Laboratory data

AgCl (face centered cubic) by measurement -> bulk modulus 44 GPa
Rb (298 K) by measurement -> bulk modulus 2.6 GPa
Si (Fm-3m, fcc, high-pressure phase, extrapolated to zero pressure) by measurement -> bulk modulus 82 GPa
Fe by measurement -> bulk modulus 158 GPa
MgO (Fm-3m, periclase) by measurement -> bulk modulus 162 GPa
Re (P63/mmc, hcp) by measurement -> bulk modulus 359 GPa
CaCO3 (R-3c, calcite, 300 K) by measurement -> bulk modulus 73 GPa
NaCl (298 K) by measurement -> bulk modulus 25 GPa